compound	Debye temperature (measured) [K]
Mo (low-temperature limit, calorimetric)	440
Sr (from heat capacity near T = half theta, calorimetric)	170
Na (measured at about half the Debye temperature)	158
C8Cs (calorimetric)	342.1
TiC (calorimetric)	845
Al63Cu25Fe12 (icosahedral quasicrystal, elastic)	495
Si (Fd-3m, diamond, 0 K)	650
CoSe2 (polycrystal, calorimetric)	345
SiC (F-43m, 3C, 300 K)	1200
ZrZn2 (polycrystal, annealed sputtered material, possible ZrZn3 second phase, calorimetric)	313
Mo (Im-3m, bcc, calorimetric)	460
V3Sn (A-15)	360
MgO	950
Te (approximate value)	180
Ti (low temperature, calorimetric)	430
Dy	210.15
V3Si (Pm-3n, A15, irradiated by fast neutrons, 22.2e18 cm-2, calorimetric)	455
Fe (Im-3m, bcc, low-temperature limit, calorimetric)	479
NbC0.95 (Fm-3m, B1 (NaCl type), calorimetric)	492
LiF (limit T to 0 K, elastic)	734
Mo0.95Re0.05 (Im-3m, bcc, calorimetric)	450
AlSb (F-43m, sphalerite, from Cv at this temperature, calorimetric, 210 K)	400
NaI (approximate high-temperature limit, calorimetric)	195
SmS (black phase, calculated from measured sound velocities, elastic)	267